BaI2 | experimental | heat of fusion 26 kJ/mol